Experimental results

composition, source, plasma energy [eV]
Ag, experimental, 8.88
"YBa2Cu3O7 (Cu-O plane (2-D) carriers, along a)", experimental, 1.73
"Al (film, intraband Drude strength, 404 K)", experimental, 13.2
"TiN (film, near-stoichiometric sputtered film, deposited at 400 C, high bias, highest value)", experimental, 7.8
Bi2Sr2CaCu2O8 (300 K), experimental, 2.9
TaSi2, experimental, 2.7